{"formula": "Re (hcp)", "source": "measured", "cohesive energy [kcal/mol]": 180}
{"formula": "La (300 K)", "source": "measured", "cohesive energy [kcal/mol]": 102}